Measured properties

When KAlSi3O8 (orthoclase, var. adularia, at optical frequencies, along b) is measured, the electronic permittivity is 2.3.
When Pb0.94Mn0.06Se (extrapolated from reflectance) is measured, the electronic permittivity is 19.
Researchers measured GaN (P63mc, wurtzite, in the basal plane, 300 K) and found that its electronic permittivity is 5.5.
When InP (square of refractive index) is measured, the electronic permittivity is 9.
When AlSb (F-43m, zinc-blende) is measured, the electronic permittivity is 10.
When BaTe (Fm-3m, rock-salt) is measured, the electronic permittivity is 5.7.
Researchers measured CsCl and found that its electronic permittivity is 2.6.
Researchers measured InP and found that its electronic permittivity is 9.6.
Researchers measured LaB6 (interband part only, conduction electrons excluded) and found that its electronic permittivity is 4.6.
Researchers measured TiO2 (P42/mnm, rutile, along c) and found that its electronic permittivity is 8.4.
When GaAs (300 K) is measured, the electronic permittivity is 11.
When BaO (298 K) is measured, the electronic permittivity is 4.
When SnTe (8e+20 carriers per cm³, p-type, 77 K) is measured, the electronic permittivity is 36.
Researchers measured CuGeO3 (axis labelled x in source, along x) and found that its electronic permittivity is 3.5.
When CsI (298 K) is measured, the electronic permittivity is 3.1.
Researchers measured RbCl (Fm-3m, rock-salt, square of optical refractive index) and found that its electronic permittivity is 2.2.
When CuInTe2 (298 K) is measured, the electronic permittivity is 9.2.
Researchers measured Na0.02Ca0.98Al1.98Si2.02O8 (plagioclase, optical frequencies, natural mineral) and found that its electronic permittivity is 2.5.
When CdSe is measured, the electronic permittivity is 6.1.
Researchers measured BN (polycrystal, cubic, hot-pressed compact of crystallites, 298 K) and found that its electronic permittivity is 4.5.
When MgF2 (P42/mnm, rutile) is measured, the electronic permittivity is 1.9.
When Si (intrinsic, long-wavelength limit of measured n squared, free-carrier contribution excluded) is measured, the electronic permittivity is 12.
Researchers measured NaCl (Fm-3m, NaCl structure, 290 K) and found that its electronic permittivity is 2.3.
When Ge (298 K) is measured, the electronic permittivity is 16.